Values from experiment

compound & method & heat capacity [J/(mol K)] \\
\hline
B2O3 (298 K) & experiment & 58 \\
Se (298 K) & experiment & 26 \\
LiCl (solidified from melt, 286 to 370 K) & experiment & 50 \\
ZrSiO4 (zircon, 298 K) & experiment & 98 \\